When Tl2Ba2CuO6 (polycrystal, 2201, oxygen-variable, quenched in air from 860 C) is measured, the unit cell is a = 5.46 Å, b = 5.47 Å, c = 23.29 Å.
Researchers measured Li3PuO4 (tetragonal) and found that its unit cell is a = 4.46 Å, c = 8.37 Å.
Researchers measured Pb6(Te2O10)(CO3)Cl2(H2O) (thorneite, monoclinic) and found that its unit cell is a = 21.3 Å, b = 11.06 Å, c = 7.56 Å.
When Cu16Fe4.3Zn1.7Sn4S24 (stannoidite) is measured, the unit cell is a = 10.77 Å, b = 5.41 Å, c = 16.12 Å.
Researchers measured Cu2CoGeSe4 (orthorhombic) and found that its unit cell is a = 5.59 Å.
Researchers measured Mg5Ho6Si5O24 (Ia-3d) and found that its unit cell is a = 12.12 Å.
Researchers measured W2B (tetragonal) and found that its unit cell is a = 5.57 Å.
When Al2Ce (Fd-3m, C15 (Cu2Mg type)) is measured, the unit cell is a = 8.04 Å.
Researchers measured Eu2O3 (B-type) and found that its unit cell is a = 14.11 Å, b = 3.6 Å, c = 8.81 Å.
Researchers measured AlFe3 (cF16) and found that its unit cell is a = 5.79 Å.
When Gd3Co11B4 (P6/mmm, Ce3Co11B4 type, 298 K) is measured, the unit cell is c = 9.83 Å.
Researchers measured Ti0.205Co0.795 (cubic TiCo3) and found that its unit cell is a = 3.6 Å.